Be | experimental | heat capacity 3.71 cal/(mol K)
Fe3C (α, 293 K) | experimental | heat capacity 25.5 cal/(mol K)
Tl (α, 298.16 K) | experimental | heat capacity 6.29 cal/(mol K)
Ca3Si2O7 (rankinite, 298 K) | experimental | heat capacity 51.066 cal/(mol K)
B (mean between 0 and 100 C, 273 to 373 K) | experimental | heat capacity 3.1 cal/(mol K)
AlF3 (288 to 306 K) | experimental | heat capacity 19.3 cal/(mol K)
Sn (298 K) | experimental | heat capacity 6.3 cal/(mol K)
LiF (298 K) | experimental | heat capacity 10.04 cal/(mol K)